Laboratory data

Experiment gives Cu2S (chalcocite, 2p3/2, C 1s reference at 285.0 eV, for Cu) a core-level binding energy of 932.6 eV.